Laboratory data

Task: give the experimental result for (Y0.85Ca0.15)(SrBa)Cu2.49Fe0.01(BO3)0.50O5.50 (P4/mmm, polycrystal, species D, tetrahedral Cu(1) site, for Fe, 298 K).
Answer: quadrupole splitting 1.6 mm/s

Q: What quadrupole splitting has been measured for FeS2 (Pa-3, pyrite, for Fe)?
A: 0.63 mm/s.

Task: give the experimental result for SnO (black, for Sn, 77 K).
Answer: quadrupole splitting 1.4 mm/s

Task: give the experimental result for FeN0.098 (Fm-3m, austenite, Fe with two N neighbours (random-model fit), for Fe).
Answer: quadrupole splitting 0.72 mm/s

Q: What quadrupole splitting has been measured for (Fe0.9Al0.1)2O3 (for Fe, 300 K)?
A: 0.21 mm/s.

Q: What quadrupole splitting has been measured for (Ca0.98Na0.03)(Mg0.68Al0.16Fe0.10Ti0.04)(Si1.77Al0.23)O6 (C2/c, powder, diopside, Fe2+, average of distribution, for Fe, 470 K)?
A: 1.6 mm/s.

Q: What quadrupole splitting has been measured for AlFe (Pm-3m, powder, B2, mean of Gaussian distribution, before milling, partly disordered, for Fe)?
A: 0.042 mm/s.

Q: What quadrupole splitting has been measured for NaFeGe2O6 (C2/c, powder, pyroxene, monoclinic C2/c, for Fe, 300 K)?
A: 0.34 mm/s.

Task: give the experimental result for FeNb0.5W0.5O4 (Fe2+ doublet, two-doublet fit, for Fe, 573 K).
Answer: quadrupole splitting 1.1 mm/s

Q: What quadrupole splitting has been measured for FeOOH (δ, for Fe)?
A: 0.48 mm/s.

Task: give the experimental result for CaLaBaCu2.79Fe0.21O7 (P4/mmm, doublet F/C, Fe at Cu(2) site, for Fe, 298 K).
Answer: quadrupole splitting 0.45 mm/s

Q: What quadrupole splitting has been measured for FeS2 (Pnnm, marcasite, for Fe, 81 K)?
A: 0.5 mm/s.